When BaTiO3 (P4mm, powder, tetragonal, nanocrystalline, calcined at 800 C, 298 K) is measured, the unit cell is a = 4.006 Å, c = 4.029 Å.
When CrOCl (FeOCl type, 300 K) is measured, the unit cell is a = 3.855 Å, b = 7.737 Å, c = 3.166 Å.
When LiZnP (F-43m, MgAgAs type) is measured, the unit cell is a = 5.779 Å.
Researchers measured La0.85Eu0.05Sm0.1(BO2)3 (powder, α, monoclinic) and found that its unit cell is a = 7.918 Å, b = 8.128 Å, c = 6.443 Å.
Researchers measured HoCo3H4 (R-3m, powder, PuNi3 type) and found that its unit cell is a = 5.24 Å, c = 26.4 Å.
When KNbO3 (orthorhombic, 298 K) is measured, the unit cell is a = 5.69 Å, b = 3.969 Å, c = 5.726 Å.
Researchers measured RhSn (P213, FeSi type (B20)) and found that its unit cell is a = 5.131 Å.
Researchers measured CuHo3SnS7 (hexagonal) and found that its unit cell is a = 9.653 Å, c = 6.173 Å.
When AsV3 (Pm-3n, A15) is measured, the unit cell is a = 4.75 Å.
Researchers measured NiSb (P63/mmc, breithauptite, NiAs type) and found that its unit cell is c = 5.138 Å.
When YbPtSn (P-62m, Fe2P type) is measured, the unit cell is a = 7.349 Å, c = 3.933 Å.
When Pu5Rh3 (P4/ncc, Pu5Rh3 type) is measured, the unit cell is a = 10.941 Å, c = 6.02 Å.